{"formula": "Mo (polycrystal, desorption activation energy from mean surface lifetime, for F, 1700 to 1835 K)", "source": "experimental", "heat of adsorption [eV]": 4.63}
{"formula": "Re (polycrystal, per positive ion, desorbed as ion, low coverage, for K+)", "source": "experimental", "heat of adsorption [eV]": 2.33}
{"formula": "NaCl ((100) face, single adatoms, from island nucleation experiments, for Au)", "source": "experimental", "heat of adsorption [eV]": 0.49}
{"formula": "W (evaporation energy of adsorbed atoms, for Na)", "source": "experimental", "heat of adsorption [eV]": 2.73}
{"formula": "C (graphite, isosteric, exfoliated graphite (Grafoil), extrapolated to zero coverage, for He, 10 K)", "source": "experimental", "heat of adsorption [eV]": 0.0146}
{"formula": "CO (solid, desorption energy E/k per H2 molecule, solid condensed-gas substrate, for H2)", "source": "experimental", "heat of adsorption [eV]": 0.0302}
{"formula": "Pt ((111) face, per O atom, relative to atomic O, for O)", "source": "experimental", "heat of adsorption [eV]": 3.68}
{"formula": "Ni (for C2H4)", "source": "experimental", "heat of adsorption [eV]": 2.5}
{"formula": "W (desorption as neutral atom, for Th)", "source": "experimental", "heat of adsorption [eV]": 7.7}
{"formula": "W ((110) face, assuming monolayer capacity N1 = 7.9e14, for Ar)", "source": "experimental", "heat of adsorption [eV]": 0.09367}
{"formula": "Ag (film, desorption activation energy, fresh film, for Cd)", "source": "experimental", "heat of adsorption [eV]": 1.6}
{"formula": "W ((110) face, single adatom binding energy, derived from desorption field relative to W adatom, for Os)", "source": "experimental", "heat of adsorption [eV]": 8.3}
{"formula": "Pt (desorption energy, sub-monolayer, for H2O)", "source": "experimental", "heat of adsorption [eV]": 0.55}
{"formula": "Fe ((110) face, metal-H bond energy, per H atom relative to free atom, for H)", "source": "experimental", "heat of adsorption [eV]": 2.8}
{"formula": "Mo (polycrystal, mean desorption energy from Arrhenius fit of surface lifetime, per adatom, for Rb, 930 to 1330 K)", "source": "experimental", "heat of adsorption [eV]": 2.31}
{"formula": "W (zero coverage, for CO2)", "source": "experimental", "heat of adsorption [eV]": 4.7}